{"formula": "ZnO (film, 6% Al doped, transmittance fit)", "source": "measured", "optical gap [eV]": 3.42}
{"formula": "SnO2 (P42/mnm, film, rutile, undoped, sputtered, annealed at 500 °C in air, Tauc plot)", "source": "measured", "optical gap [eV]": 4.16}
{"formula": "Si (mostly optical gaps, may exceed electronic gap)", "source": "measured", "optical gap [eV]": 1.1}
{"formula": "V2O5 (powder, precipitated photocatalyst, surface defects)", "source": "measured", "optical gap [eV]": 2.29}
{"formula": "Ge0.25Se0.65Te0.10 (amorphous)", "source": "measured", "optical gap [eV]": 1.73}
{"formula": "Si (amorphous, film, hydrogenated (a-Si:H), heavily phosphorus-doped n+)", "source": "measured", "optical gap [eV]": 1.6}
{"formula": "CdTe (film, absorption edge, evaporated, substrate at 250 C, optical absorption)", "source": "measured", "optical gap [eV]": 1.48}
{"formula": "In2O3 (bixbyite, weak absorption onset, thick films or bulk, optical absorption)", "source": "measured", "optical gap [eV]": 2.6}